Reported measurements

Q: What superconducting temperature has been measured for Nb3Au?
A: 10.9 K.

Q: What superconducting temperature has been measured for PdAuScAl (Fm-3m, Heusler, Pd-Au antisite disordered)?
A: 3 K.

Task: give the experimental result for Nb3Ga (arc-melted, annealed).
Answer: superconducting temperature 16.1 K

Task: give the experimental result for Hg0.66Pb0.33Ba2Ca2Cu3O8 (1223, as synthesised, midpoint, nominal composition).
Answer: superconducting temperature 133 K